Experimental results

By experiment, one obtains for Al2O3 (R-3c, corundum, hexagonal axes) a unit cell of a = 4.75 Å, c = 12.97 Å.

By experiment, one obtains for InS (orthorhombic) a unit cell of a = 4.442 Å, b = 10.642 Å, c = 3.94 Å.

By experiment, one obtains for MgPb2TeO6 (cubic) a unit cell of a = 7.99 Å.

By experiment, one obtains for Mg6(OH)8Si4O10 (antigorite) a unit cell of a = 43.3 Å, b = 9.23 Å, c = 7.27 Å.

By experiment, one obtains for YbTe (Fm-3m, film, rock salt) a unit cell of a = 6.36 Å.

Measurements on TlPbAs2SbS6 (jentschite, monoclinic) yield a unit cell of b = 23.969 Å.

Measurements on ZnSe2O5(H2O)3 (monoclinic, earlier cell, later reformulated as Zn(HSeO3)2(H2O)2) yield a unit cell of a = 12.67 Å, b = 6.89 Å, c = 8.38 Å.

By experiment, one obtains for FeS (P4/nmm, mackinawite) a unit cell of c = 5.041 Å.

Measurements on KLa(MoO4)2 (I41/a, H0_4 type) yield a unit cell of a = 5.43 Å, c = 12.13 Å.

Measurements on Os (hcp) yield a unit cell of a = 2.734 Å, c = 4.32 Å.

By experiment, one obtains for Se (P3121, hexagonal) a unit cell of a = 4.35 Å, c = 4.95 Å.

By experiment, one obtains for Na2SnF6 (tetragonal) a unit cell of a = 5.05 Å, c = 10.12 Å.